Reported measurements

In the laboratory, Ge (double donor, second ionization level, for Te) shows a defect level below the conduction band of 0.3 eV.
In the laboratory, Si (acceptor, interstitial, for Re) shows a defect level below the conduction band of 0.07 eV.
In the laboratory, SiC (P63mc, 6H, donor level, R centre, for C vacancy) shows a defect level below the conduction band of 1.2 eV.
In the laboratory, Si (charge transition disputed, for vacancy-phosphorus pair (E-center)) shows a defect level below the conduction band of 0.4 eV.
According to lab measurements, Si (arsenic-vacancy complex, after electron irradiation, for As-V) has a defect level below the conduction band of 0.47 eV.
In the laboratory, GaAs (E3, irradiation-induced, for As vacancy-As interstitial pair) shows a defect level below the conduction band of 0.3 eV.
In the laboratory, GaAs (film, apparent thermal activation energy, undoped MOCVD layer, for EL2 defect (arsenic antisite complex)) shows a defect level below the conduction band of 0.8 eV.
In the laboratory, Si (for vacancy-oxygen pair (OV)) shows a defect level below the conduction band of 0.17 eV.